By experiment, one obtains for CaCO3 (R-3c, calcite, along c) a Abbe number of 79.